As2S2 by measurement -> density 3.55 g/cm³
Na2Mn5FeAl(PO4)6 (P21/c, bobfergusonite, calculated from X-ray cell, natural mineral) by measurement -> density 3.57 g/cm³
FeSiO3 (Pbca, ferrosilite (orthorhombic)) by measurement -> density 3.9 g/cm³
CaSO4(H2O)2 (gypsum) by measurement -> density 2.31 g/cm³
Ce (fcc) by measurement -> density 6.77 g/cm³
B48P (rhombohedral) by measurement -> density 2.42 g/cm³
Cu2FeSn3S8 (I41/a, rhodostannite, calculated from cell) by measurement -> density 4.79 g/cm³
Fe88B12 (amorphous) by measurement -> density 7.45 g/cm³
Al6Si2O13 (mullite, theoretical density) by measurement -> density 3.2 g/cm³
P2S5 (P-1, triclinic) by measurement -> density 2.08 g/cm³
N2 (cubic) by measurement -> density 1.026 g/cm³
Zr2TlC (P63/mmc, M2AX (211 MAX phase), theoretical density from lattice parameters) by measurement -> density 9.17 g/cm³
KIO3 (298 K) by measurement -> density 3.89 g/cm³
MnO2 (P42/mnm, pyrolusite, from unit cell) by measurement -> density 5.203 g/cm³
K2PtCl6 (cubic) by measurement -> density 3.499 g/cm³
Ca5H2(AsO4)4(H2O)5 (P21/c, vladimirite) by measurement -> density 3.14 g/cm³
Na12(Al12Si12O48)(H2O)27 (Linde A, specific gravity, hydrated zeolite) by measurement -> density 1.99 g/cm³
Dy3Al5O12 (Ia-3d, garnet) by measurement -> density 6.2 g/cm³
Au0.354Ag0.646 by measurement -> density 13.59 g/cm³
MgF2 (P42/mnm, sellaite) by measurement -> density 3.1 g/cm³
BaSiF6 by measurement -> density 4.3 g/cm³
S (rhombic, 293 K) by measurement -> density 2.06 g/cm³
NH4NO3 (ammonia-niter, orthorhombic) by measurement -> density 1.725 g/cm³
Zn3(PO4)2(H2O)4 by measurement -> density 3.04 g/cm³
Na2CrO4(H2O)10 (293 K) by measurement -> density 1.48 g/cm³
ZrSiO4 (zircon, 298 K) by measurement -> density 4.668 g/cm³
ZnO (zincite, mineral, from specific gravity) by measurement -> density 5.7 g/cm³
Ni0.931Sn0.069 (furnace-cooled from 1273 K, 293 K) by measurement -> density 8.9 g/cm³
Ca2Co(AsO4)2(H2O)2 (β-roselite) by measurement -> density 3.77 g/cm³
UO3 (β, monoclinic) by measurement -> density 8.25 g/cm³
AgCN (hexagonal, 293 K) by measurement -> density 3.95 g/cm³
NH4H2PO4 (tetragonal, point group -42m) by measurement -> density 1.799 g/cm³